Measured properties

Pt ((111) face, approximate, small coverage, dissociative adsorption, for H2) by measurement -> heat of adsorption 10 kcal/mol
W (for O) by measurement -> heat of adsorption 140 kcal/mol
Fe ((110) face, initial heat, low coverage, for N2) by measurement -> heat of adsorption 49 kcal/mol
Fe (film, initial heat, for CO) by measurement -> heat of adsorption 37 kcal/mol
Co (powder, initial heat, metal powder, for H2) by measurement -> heat of adsorption 26 kcal/mol
Ir ((531) face, initial, low coverage (maximum value), for Xe) by measurement -> heat of adsorption 7.2 kcal/mol
ZnO (initial heat, oxidized surface, for CO2, 298 K) by measurement -> heat of adsorption 13 kcal/mol
Fe (film, chemisorption, low coverage, for CO, 298 K) by measurement -> heat of adsorption 32 kcal/mol
SrTiO3 ((100) face, small coverage, estimated from desorption temperature, for NO) by measurement -> heat of adsorption 16 kcal/mol
C (powder, graphite, graphitized thermal carbon black, for acetic acid, 373 K) by measurement -> heat of adsorption 8.3 kcal/mol
Fe ((111) face, molecularly bound alpha-state, not dissociated, for N2, 140 K) by measurement -> heat of adsorption 7.5 kcal/mol
Pt (per O atom relative to free atom, averaged, densest face, for O) by measurement -> heat of adsorption 84 kcal/mol
Rh (differential heat, dissociative chemisorption, for H2) by measurement -> heat of adsorption 28 kcal/mol
Ir ((111) face, initial, low coverage (maximum value), for Xe) by measurement -> heat of adsorption 7.5 kcal/mol
Rh (gas phase, for H2) by measurement -> heat of adsorption 28 kcal/mol
Mn2O3 (initial heat, oxidized surface, slightly oxygen-deficient, for H2, 298 K) by measurement -> heat of adsorption 44 kcal/mol
Fe (initial differential heat, zero-coverage limit, for NH3) by measurement -> heat of adsorption 45 kcal/mol
Fe (gas phase, for H2) by measurement -> heat of adsorption 32 kcal/mol